compound & method & electron mobility [cm²/(V s)] \\
\hline
AlAs0.08Sb0.92 (film, 3.2e+16 carriers per cm³, n-type, Te-doped, MBE, Hall, 77 K) & experiment & 1980 \\
GaAs0.5Sb0.5 (film, 8e+15 carriers per cm³, n-type, lattice matched to InP, 298 K) & experiment & 3800 \\